formula	unit cell (experimental)
Cu2MnGeSe4 (orthorhombic)	a = 7.979 Å
Pb24Ag24Sb72S144 (andorite VI (senandorite))	a = 13.02 Å, b = 19.18 Å, c = 25.48 Å